{"formula": "Nd2Fe13SiBH2.8 (P42/mnm, 16k2 site, for Fe, 2 K)", "source": "lab-measured", "ordered moment [μB]": 2.6}
{"formula": "HoRh4B4 (z-component, low-temperature saturated, for Ho)", "source": "lab-measured", "ordered moment [μB]": 8.7}